Measured properties

Task: give the experimental result for Er (enthalpy of atomisation at 298 K, not 0 K, 298 K).
Answer: cohesive energy 317.1 kJ/mol

Q: What cohesive energy has been measured for Re (atomisation enthalpy at 298 K, 298 K)?
A: 770 kJ/mol.

Task: give the experimental result for K (sublimation enthalpy to atoms).
Answer: cohesive energy 90 kJ/mol

Task: give the experimental result for W (atomisation enthalpy at 298.15 K, 298.15 K).
Answer: cohesive energy 849 kJ/mol

Task: give the experimental result for MgO (atomisation enthalpy at 298 K, 298.15 K).
Answer: cohesive energy 998.57 kJ/mol

Task: give the experimental result for Hf (standard enthalpy of atomization, 298 K).
Answer: cohesive energy 619 kJ/mol

Q: What cohesive energy has been measured for Al (standard sublimation enthalpy)?
A: 326.4 kJ/mol.

Q: What cohesive energy has been measured for Na (enthalpy of atomization at 298 K, 298 K)?
A: 107.3 kJ/mol.

Q: What cohesive energy has been measured for Au (standard enthalpy of atomisation)?
A: 369 kJ/mol.

Task: give the experimental result for Au (enthalpy of atomisation at 298 K, from standard state, 298 K).
Answer: cohesive energy 368.2 kJ/mol

Task: give the experimental result for Cs (enthalpy of sublimation).
Answer: cohesive energy 78 kJ/mol

Q: What cohesive energy has been measured for Tl (atomization enthalpy at 298 K, 298 K)?
A: 182 kJ/mol.

Task: give the experimental result for Li (standard enthalpy of atomization at 25 C, most stable form, 298 K).
Answer: cohesive energy 155.2 kJ/mol

Task: give the experimental result for Sc (enthalpy of atomization to monatomic gas at 298 K, 298 K).
Answer: cohesive energy 379.1 kJ/mol

Task: give the experimental result for Nb (heat of atomization).
Answer: cohesive energy 726 kJ/mol

Q: What cohesive energy has been measured for Si (standard enthalpy of atomization)?
A: 456 kJ/mol.

Q: What cohesive energy has been measured for Th (Fm-3m, fcc, standard enthalpy of atomisation, 298 K)?
A: 598.3 kJ/mol.

Q: What cohesive energy has been measured for Be (heat of sublimation at 25 C, 298 K)?
A: 324.4 kJ/mol.

Q: What cohesive energy has been measured for S (enthalpy of formation of monatomic gas at 298 K, 298 K)?
A: 277 kJ/mol.

Q: What cohesive energy has been measured for TiO2 (atomization enthalpy from thermochemical formation enthalpies)?
A: 1916 kJ/mol.

Task: give the experimental result for Eu (sublimation enthalpy at 25 C, 298 K).
Answer: cohesive energy 175.3 kJ/mol

Task: give the experimental result for Cs (sublimation enthalpy at 298 K, 298 K).
Answer: cohesive energy 77.6 kJ/mol

Q: What cohesive energy has been measured for U (α)?
A: 522.09 kJ/mol.

Task: give the experimental result for Na (standard enthalpy of atomisation).
Answer: cohesive energy 108.4 kJ/mol

Q: What cohesive energy has been measured for Ni (standard enthalpy of atomisation from the element's standard state, not 0 K energy)?
A: 429.5 kJ/mol.

Q: What cohesive energy has been measured for Au?
A: 364.7 kJ/mol.

Q: What cohesive energy has been measured for Cs (standard atomisation enthalpy)?
A: 79 kJ/mol.

Task: give the experimental result for W (atomisation enthalpy at 298 K, from standard state, 298 K).
Answer: cohesive energy 849.8 kJ/mol

Task: give the experimental result for Pb (enthalpy of atomization of the standard state, 298 K).
Answer: cohesive energy 197 kJ/mol

Q: What cohesive energy has been measured for Eu (Im-3m, bcc, sublimation enthalpy at 298 K, 298 K)?
A: 175.3 kJ/mol.

Task: give the experimental result for Si (standard sublimation enthalpy, 298 K).
Answer: cohesive energy 450 kJ/mol

Q: What cohesive energy has been measured for Li (enthalpy of sublimation)?
A: 155.2 kJ/mol.